Reported measurements

formula, source, Debye temperature [K]
"Mg2SiO4 (forsterite, calorimetric)", lab-measured, 768
Fe83B17 (amorphous), lab-measured, 555
"LaFe4As12 (Debye term for 16 Fe4As12 atoms, with separate Einstein term for La, calorimetric)", lab-measured, 373
As (from measurements near half the Debye temperature), lab-measured, 275
"PbSe (Fm-3m, rock-salt)", lab-measured, 141
"Ba8Au5.43Si40.57 (type-I clathrate, calorimetric)", lab-measured, 390
"Cu0.725Ti0.275 (amorphous, melt-spun ribbon, from low-temperature T^3 term, calorimetric)", lab-measured, 310
"ZrNi2Sn (Fm-3m, Heusler)", lab-measured, 318
MgO, lab-measured, 930
"DyBa2Cu4O8 (from specific heat at 100 K, calorimetric, 100 K)", lab-measured, 445
"EuF2 (Fm-3m, CaF2 type, diffraction, 298 K)", lab-measured, 243
NaCl (calorimetric), lab-measured, 275